Experimental results

When CdTe (Cu-doped, for Cu) is measured, the defect level above the valence band is 0.35 eV.
When Si (deep level controlling lifetime in n-type, for Pt) is measured, the defect level above the valence band is 0.42 eV.
Researchers measured ZnTe (deep acceptor, for Ag) and found that its defect level above the valence band is 0.11 eV.
When GaAs (acceptor, substitutional on Ga site, for Ni) is measured, the defect level above the valence band is 0.4 eV.
Researchers measured Si (hole emission, p-type, electron-irradiated at 4.2 K; tentatively second donor level (+/++), for vacancy) and found that its defect level above the valence band is 0.13 eV.
Researchers measured Si (irradiated, boron-doped, for Bi-Cs pair) and found that its defect level above the valence band is 0.26 eV.
When Ge (dopant ionization energy, extrinsic photoconductor, for In) is measured, the defect level above the valence band is 0.01 eV.
Researchers measured Ge (electrically determined activation energy, irradiated compensated crystal, for divacancy) and found that its defect level above the valence band is 0.08 eV.
Researchers measured Si (for Cu complex (1014 meV photoluminescence centre)) and found that its defect level above the valence band is 0.1 eV.
Researchers measured Si (shallow level STh, dislocated p-type CZ silicon annealed at 800 C, for dislocation) and found that its defect level above the valence band is 0.07 eV.
When Ge (acceptor, ionisation energy, for In) is measured, the defect level above the valence band is 0.0112 eV.
When Si (acceptor level, for Au) is measured, the defect level above the valence band is 0.57 eV.